Task: give the experimental result for V (at 8800 nm, 15° incidence, highly polished, 298 K).
Answer: reflectance 90.5 %

Q: What reflectance has been measured for FeAs2 (löllingite, white light, natural mineral, mean value)?
A: 53.8 %.

Q: What reflectance has been measured for Ag3Hg (at 546 nm, luanheite, hexagonal, R2 of anisotropic section)?
A: 70.5 %.

Task: give the experimental result for Ag3AsS3 (R3c, at 640 nm, proustite, R1, lower of two polarisations).
Answer: reflectance 26.3 %

Q: What reflectance has been measured for FeS2 (Pa-3, at 650 nm, pyrite)?
A: 55.9 %.

Task: give the experimental result for Mo (at 10000 nm, polished, 294 K).
Answer: reflectance 96 %

Task: give the experimental result for W (at 10000 nm).
Answer: reflectance 98 %

Q: What reflectance has been measured for ZnS (F-43m, at 650 nm, sphalerite)?
A: 16.1 %.

Task: give the experimental result for Ge (at 1060 nm, 298 K).
Answer: reflectance 38 %

Task: give the experimental result for MoS2 (at 650 nm, molybdenite, along c).
Answer: reflectance 20.1 %

Task: give the experimental result for FeAsS (at 540 nm, arsenopyrite, R2 orientation).
Answer: reflectance 52 %

Q: What reflectance has been measured for Al (at 355 nm, read from a handbook diagram)?
A: 92 %.

Q: What reflectance has been measured for TlCu5SbS2 (at 580 nm, rohaite, R1, minimum for polarised light)?
A: 23.4 %.

Q: What reflectance has been measured for MnS (Fm-3m, at 589 nm, alabandite)?
A: 22.3 %.

Q: What reflectance has been measured for Ag5SbS4 (Cmc21, at 400 nm, stephanite, R2, higher polarised reflectance)?
A: 31.8 %.

Task: give the experimental result for PbS (Fm-3m, galena).
Answer: reflectance 43 %

Q: What reflectance has been measured for Au (at 541 nm)?
A: 71.6 %.

Task: give the experimental result for Pd11Te2Se2 (Fd-3m, at 589 nm, miessiite).
Answer: reflectance 53.91 %

Q: What reflectance has been measured for Ag (at 4370 nm, polished)?
A: 98.5 %.

Q: What reflectance has been measured for Pb4Bi6S13 (at 400 nm, cannizzarite, R2, higher of two polarisations, natural mineral)?
A: 51.3 %.

Q: What reflectance has been measured for W (at 1000 nm, polished, near-normal incidence)?
A: 57.6 %.

Task: give the experimental result for W (at 193 nm).
Answer: reflectance 63.8 %

Task: give the experimental result for TlSb4.36As0.64S8 (P21/c, at 580 nm, parapierrotite, R2, higher polarised reflectance).
Answer: reflectance 38.5 %

Q: What reflectance has been measured for Al (at 10600 nm)?
A: 98 %.